Laboratory data

Mg3Al2Si3O12 (pyrope) by measurement -> transverse speed of sound 5.02 km/s
ZnSe (cubic, polarised along [1-10], along [110], 298 K) by measurement -> transverse speed of sound 1.82 km/s
Cu (polarised along [1-10], along [110], 293 K) by measurement -> transverse speed of sound 1.62 km/s
Al2O3 (R-3c, α-Al2O3, adiabatic, Hill average of single-crystal constants, 300 K) by measurement -> transverse speed of sound 6.424 km/s
Mg0.8Fe0.2SiO3 (enstatite (pyroxene)) by measurement -> transverse speed of sound 4.73 km/s
In (polycrystal, 293 K) by measurement -> transverse speed of sound 0.81 km/s
SiO2 (amorphous, annealed glass, 298 K) by measurement -> transverse speed of sound 3.769 km/s
CaGeO3 (P-1, wollastonite) by measurement -> transverse speed of sound 3.31 km/s
TiO2 (P42/mnm, rutile, polarised along [010], along [100], 293 K) by measurement -> transverse speed of sound 6.756 km/s
K (cubic, 0 K) by measurement -> transverse speed of sound 1.12 km/s
EuF2 (Fm-3m, fluorite, Hill average, 300 K) by measurement -> transverse speed of sound 2.208 km/s
KAl3Si3O10(OH)2 (muscovite, displacement along [010], along [100]) by measurement -> transverse speed of sound 4.95 km/s